Laboratory data

compound	Curie-Weiss temperature (lab-measured) [K]
ReCl4 (Curie-Weiss fit 220-300 K, no temperature-independent term subtracted)	-158
HoCu2Ge2	-6
TmCu4Al8 (I4/mmm, ThMn12 type)	-6
CoI2	0
CsCuCl3 (fit below 418 K Jahn-Teller transition, corrected for Van Vleck paramagnetism, along c)	8
UAs2 (P4/nmm)	72
Gd2Cl3	-180
Mn0.6Mg0.8Al1.6O4 (Fd-3m, cubic spinel, from susceptibility at 80-340 K)	-91
Co0.9925Ni0.0075Sb3 (polycrystal, undoped CoSb3 susceptibility subtracted)	-17.32
TlMnF3	-138
USn3 (Curie-Weiss fit 50-280 K)	-70
TmNi2B2C (along c, 200 to 300 K)	20.8
UGa3 (Pm-3m, Cu3Au type, modified Curie-Weiss fit, 67 to 300 K)	-2080
Co(NH4)2(SO4)2(H2O)6 (Curie-Weiss law valid down to 0.2 K, below liquid helium temperatures, along K2 magnetic axis)	-0.017
Dy2PdSi3	4
Pr0.5Dy0.5Ni2B2C	0.5